Measured properties

NdRh3B2 (P6/mmm, CeCo3B2 type) by measurement -> unit cell a = 5.466 Å, c = 3.109 Å
Ag2S (high-temperature modification 1, high-temperature modification) by measurement -> unit cell a = 4.889 Å
Tl2Ba2CuO6 (I4/mmm, tetragonal Tl-2201, as-grown, non-superconducting) by measurement -> unit cell a = 3.858 Å, c = 23.206 Å
Ba(Fe0.5Re0.5)O3 (Fm-3m, (NH4)3FeF6 type ordered perovskite) by measurement -> unit cell a = 8.05 Å
AlN by measurement -> unit cell a = 3.1 Å
FePSe (arsenopyrite type, 298 K) by measurement -> unit cell b = 5.707 Å
Pt2Te3 (Pt2Te3 type, monoclinic) by measurement -> unit cell a = 6.933 Å, b = 4.002 Å, c = 17.119 Å
K0.45TiSe2 by measurement -> unit cell a = 3.581 Å